Task: give the experimental result for S (α face-centered orthorhombic).
Answer: density 2.07 g/cm³

Q: What density has been measured for PbMoO4 (wulfenite)?
A: 7 g/cm³.